Reported measurements

Experiment gives Ce (Fm-3m, fcc, for Ce-Ce) a bond length of 3.634 Å. Experiment gives Cs10Ga6Se14 (terminal Se, for Ga-Se) a bond length of 2.36 Å. Experiment gives KO3 (within the ozonide ion, for O-O) a bond length of 1.346 Å. Experiments find that RuP4 (h (triclinic), average, P atoms with three P neighbours, for P-P) has a bond length of 2.228 Å. Experiment gives Bi2O3 (α, 3 short bonds, five-coordinate Bi site, for Bi-O) a bond length of 2.187 Å. Experiment gives K2PtBr6 (for Pt-Br) a bond length of 2.464 Å. Experiment gives NaAlSi3O8 (high albite, mean over T2m tetrahedron, disordered Si/Al, for (Si,Al)-O) a bond length of 1.643 Å. Experiment gives Te5O4F22 (I41/a, mean, outer octahedra, for Te-F) a bond length of 1.81 Å. Experiments find that RhP3 (Im-3, skutterudite, longer side of pnicogen rectangle, for P-P) has a bond length of 2.323 Å. Experiment gives KPO2F2 (Pnma, BaSO4 type, F(1) site, for P-F) a bond length of 1.552 Å. Experiment gives Fe2O3 (R-3c, hematite, shorter of two distances, for Fe-O) a bond length of 1.945 Å. Experiments find that Sr2P2O7 (Pnma, α, mean over second nine-coordinated metal site, for Sr-O, 298 K) has a bond length of 2.72 Å. Experiment gives MnCl2(H2O)2 (C2/m, monoclinic, CoCl2·2H2O type, shorter of two Mn-Cl distances, for Mn-Cl, 298 K) a bond length of 2.515 Å. Experiment gives As2O3 (P21/c, claudetite, for As-O) a bond length of 1.771 Å. Experiments find that Pr (β, fcc, for Pr-Pr) has a bond length of 3.649 Å. Experiment gives NbSe3 (monoclinic, Se-Se pair in column I, for Se-Se) a bond length of 2.49 Å. Experiments find that Mn4S(BeSiO4)3 (helvite, tetrahedral Mn, for Mn-S) has a bond length of 2.432 Å. Experiments find that Gd2Fe17 (P63/mmc, powder, Th2Ni17 type, quenched, for Gd-Fe) has a bond length of 2.96 Å. Experiment gives Ni2P2O7 (α, average, terminal O, for P-O) a bond length of 1.54 Å. Experiments find that CaSO4(H2O)2 (hydrogen bond with O...O 2.81 A, for O-H) has a bond length of 1.002 Å. Experiment gives NaNO2 (Immm, I, for Na-N, 458 K) a bond length of 2.648 Å. Experiment gives Ti5O9 (P-1, triclinic, mean of Ti(2) octahedron, for Ti-O, 298 K) a bond length of 1.996 Å. Experiments find that PdSe2 (Pbca, PdS2 type, orthorhombic, for Se-Se) has a bond length of 2.36 Å. Experiment gives Cr3B4 (Immm, orthorhombic Cr3B4 type, for B-B) a bond length of 1.69 Å.